Measured properties

H2O (ice, hexagonal, 268 K) by measurement -> elastic constant C11 14 GPa
Ho (P63/mmc, hcp, 300 K) by measurement -> elastic constant C11 77 GPa
Ti (P63/mmc, hcp, 873 K) by measurement -> elastic constant C11 132 GPa
Li (298 K) by measurement -> elastic constant C11 14 GPa
Nb (bcc) by measurement -> elastic constant C11 247 GPa
MgO (zero-pressure intercept of linear fit to high-pressure data, 298 K) by measurement -> elastic constant C11 297 GPa
Pb0.965Tl0.035 (296 K) by measurement -> elastic constant C11 49 GPa
Ni (298 K) by measurement -> elastic constant C11 248 GPa
Ni (298 K) by measurement -> elastic constant C11 251 GPa
RbCl (Fm-3m, NaCl type, 4.2 K) by measurement -> elastic constant C11 43 GPa
Li2B4O7 (298 K) by measurement -> elastic constant C11 128 GPa
Si (300 K) by measurement -> elastic constant C11 166 GPa